Researchers measured FeCl3 (helical-type) and found that its magnetic order is antiferromagnetic. When La2NiO4 (Cmce, orthorhombic Cmca, oxygen excess about 0) is measured, the magnetic order is antiferromagnetic. When MnWO4 (wolframite) is measured, the magnetic order is antiferromagnetic. Researchers measured NpP and found that its magnetic order is antiferromagnetic. When ScMnO3 is measured, the magnetic order is antiferromagnetic. When Ni0.840P0.160 (amorphous, weak homogeneous ferromagnet) is measured, the magnetic order is ferromagnetic. When Pr2CuO4 (undoped, quasi-2D S=1/2 Heisenberg) is measured, the magnetic order is antiferromagnetic. When Gd26Fe65Co9 is measured, the magnetic order is ferrimagnetic. Researchers measured ErMnO3 (P63cm, hexagonal, noncollinear) and found that its magnetic order is antiferromagnetic. When Ba1.2Mn8O16 (hollandite, small ferromagnetic component below TN) is measured, the magnetic order is antiferromagnetic. When Ni0.47Co0.53O is measured, the magnetic order is antiferromagnetic. Researchers measured Ba2FeMoO6 (Fm-3m, polycrystal, double perovskite) and found that its magnetic order is ferrimagnetic. Researchers measured Sr3Fe2O6.9 and found that its magnetic order is antiferromagnetic. Researchers measured Fe75P15C10 (amorphous, splat-cooled) and found that its magnetic order is ferromagnetic. When TbPd2Sn (Fm-3m, L2_1 (Heusler)) is measured, the magnetic order is antiferromagnetic. When MnFe2O4 (inverse spinel) is measured, the magnetic order is ferrimagnetic. Researchers measured Tb (low-temperature phase) and found that its magnetic order is ferromagnetic. Researchers measured Bi0.57Sr0.4La0.03FeO3 (G-type, slightly canted, weak ferromagnetic moment; nanocrystalline) and found that its magnetic order is antiferromagnetic. When DyVO4 (I41/amd) is measured, the magnetic order is antiferromagnetic. When Mn3B2O6 is measured, the magnetic order is antiferromagnetic. When Zn0.96Fe0.04O (powder, room-temperature ferromagnetism, solid-state reaction sample, 298 K) is measured, the magnetic order is ferromagnetic. When HoNi2B2C (body-centred tetragonal) is measured, the magnetic order is antiferromagnetic. When Mn2O3 (α) is measured, the magnetic order is antiferromagnetic. When Zn0.9Co0.05Li0.1O (film, 298 K) is measured, the magnetic order is ferromagnetic.